Values from experiment

[lab-measured] Th0.533Pu0.467O2 (298 K): unit cell = a = 5.502 Å
[lab-measured] CuBe2 (cubic): unit cell = a = 5.952 Å
[lab-measured] Sm2Co7B3 (P6/mmm, 298 K): unit cell = c = 12.79 Å
[lab-measured] KMo4O6 (form I): unit cell = a = 9.794 Å, b = 9.476 Å, c = 2.873 Å
[lab-measured] Pb0.5Cr5Te8 (monoclinic): unit cell = a = 20.27 Å, b = 7.845 Å, c = 9.458 Å
[lab-measured] CuFe2O4 (tetragonally distorted H1_1 (spinel)): unit cell = a = 5.86 Å, c = 8.7 Å
[lab-measured] DySI (hexagonal): unit cell = a = 10.64 Å, c = 4.16 Å
[lab-measured] Pb9As13S28 (liveingite): unit cell = a = 8.44 Å, b = 69.119 Å, c = 7.929 Å
[lab-measured] VO2 (T): unit cell = a = 9.06 Å, b = 5.77 Å, c = 4.52 Å
[lab-measured] CaU4O13 (orthorhombic, subcell related to U3O8): unit cell = a = 6.656 Å, b = 4.161 Å, c = 4.03 Å
[lab-measured] GdSi2 (GdSi2 type, along c): unit cell = c = 13.44 Å
[lab-measured] LaSi2 (GdSi2 type, along b): unit cell = b = 4.182 Å
[lab-measured] ThNi5 (P6/mmm, D2d): unit cell = a = 4.941 Å, c = 4 Å
[lab-measured] YB6 (Pm-3m, CaB6 type): unit cell = a = 4.113 Å
[lab-measured] Th (Im-3m, β, bcc, 1723 K): unit cell = a = 4.11 Å
[lab-measured] Hg3S2UCl6: unit cell = a = 6.865 Å, b = 7.368 Å, c = 13.143 Å
[lab-measured] K2S4O6 (monoclinic): unit cell = a = 22.05 Å, b = 7.99 Å, c = 10.09 Å
[lab-measured] SrAg0.9Zn0.1 (stacking variant of FeB type): unit cell = a = 4.758 Å, b = 24.86 Å, c = 6.397 Å
[lab-measured] Pb0.96La0.04Zr0.48Ti0.52O3 (ceramic, tetragonal perovskite, doped 0.5 at% Nb2O5): unit cell = a = 4.074 Å, c = 4.17 Å
[lab-measured] Tm2PbSe4 (orthorhombic): unit cell = a = 12.505 Å, b = 4.063 Å, c = 14.82 Å
[lab-measured] MgB2 (polycrystal, from 98% crystalline boron): unit cell = a = 3.083 Å, c = 3.52 Å
[lab-measured] MgZn2 (P63/mmc, hexagonal Laves (MgZn2 type), semicoherent disc precipitates in Mg alloy): unit cell = a = 5.2 Å, c = 8.48 Å
[lab-measured] LiBa4(BN2)3 (cubic): unit cell = a = 7.88 Å
[lab-measured] CaCO3 (aragonite): unit cell = a = 5.72 Å, b = 4.94 Å, c = 7.94 Å